{"formula": "Y3Fe4.25Ga0.75O12 (Ia-3d, garnet)", "source": "experimental", "magnetic order": "ferrimagnetic"}
{"formula": "Tb0.1Y0.9", "source": "experimental", "magnetic order": "antiferromagnetic"}
{"formula": "Sr2ScReO6 (P21/c, double perovskite)", "source": "experimental", "magnetic order": "antiferromagnetic"}
{"formula": "NiMnO3 (R-3, ilmenite)", "source": "experimental", "magnetic order": "ferrimagnetic"}